Experimental results

compound, source, zone-centre LO phonon [cm⁻¹]
LiF, experimental, 669
"GaN (cubic, 298 K)", experimental, 739
"GaN (film, wurtzite, A1, Be-implanted, not annealed, 298 K)", experimental, 735
KI, experimental, 139
GaAs (80 K), experimental, 294
"CdSe0.85Te0.15 (P63mc, wurtzite, CdSe-like mode, average of A1 and E1, 300 K)", experimental, 211
Ge, experimental, 304
"MgO (from zero of dielectric function, 85 K)", experimental, 725
"SiC (P63mc, wurtzite, A1, along c, 298 K)", experimental, 962
"AlN (A1, 298 K)", experimental, 893
MgO, experimental, 730
ZnS0.06Se0.94 (Se-like (ZnSe-like) mode of two-mode mixed crystal), experimental, 250
CdTe (cubic), experimental, 171
"InP (F-43m, zincblende, 300 K)", experimental, 348
KF (cubic), experimental, 326
"CaO (Fm-3m, film, NaCl type)", experimental, 564